Measured properties

formula	superconducting temperature (measured) [K]
La1.85Sr0.15CuO4	36.5
Bi2Sr2CaCu2O8 (Bi2212, oxygen content 8-δ)	90
NbN (Fm-3m, film, δ, B1 (NaCl), highest reported, reactively sputtered)	17.3
Mo0.9Sc0.1B2.5 (P6/mmm, AlB2 type)	9
Ir0.70Y0.30	2.16
MoN (film, hexagonal, dc-sputtered)	13.2
(Mo0.4Ru0.6)80P20 (amorphous)	4.68
TlCaBa2Cu2O7 (nominal oxygen content, optimum Tc)	103
Ta10Mo5W30Re35Ru20C18 (β-Mn type)	5.32
V3Ir (Pm-3n, A15, composition may be off stoichiometry)	1.71
La (α)	4.8
La1.89Ce0.11CuO4 (film, zero resistance, epitaxially strained film on LaAlO3)	7.5
Fe3Si5Tm (Fe3Sc2Si5 type, tP40)	1.3
PtSi (Pnma, B31)	0.88
La2CuO4 (long anneal in 1 bar oxygen, oxygen content not exact, possibly grain-surface superconductivity)	37
CaIr2 (Fd-3m, C15)	6.2
Nb3.1Ga0.9 (Pm-3n, A15)	12
RhBi4 (γ)	2.7
Tl2Ba2CuO6 (Tl-2201, self-flux grown, nominal oxygen content)	86
EuFe2(As0.85P0.15)2 (I4/mmm, ThCr2Si2 type, onset)	26
PbMo6S8 (polycrystal, approximate, onset of thermal expansion jump, bulk sample)	14
SrPd2Bi2 (CaBe2Ge2 type)	2.2
SrTiO3 (carrier-doped, not stoichiometric insulator)	0.25
In (crystalline bulk element, uncharged)	3.41
TiO (Fm-3m, NaCl type)	0.6
SrNi2P2	1.4
LaBa1.4Ca0.6Cu3O7 (polycrystal, La-123, perovskite-related, oxygen content 7+delta)	77
H0.33Nb0.67 (cubic bcc)	7.28
(Eu0.667Ce0.333)4(La0.333Ba0.333Sr0.333)4Cu6O16 (ceramic, 4:4:6 phase, oxygen content 16+z)	28.5
Ir0.1Nb0.9	2.3
Li2Pt3B (P4332, polycrystal, zero magnetic field)	2.9
NdBa2Cu3O6.8 (powder, at 10 Oe)	40